lutetium sesquicarbide (Lu₂C₃)
Band gap: 0 eV

NbMg₂
Band gap: 0 eV

dimagnesium silicide (Mg₂Si)
Band gap: 0.78 eV

LiMgBi
Band gap: 0.4 eV

cesium magnesium triiodide
Band gap: 4.8 eV

Mg0.27Zn0.73O
Band gap: 3.92 eV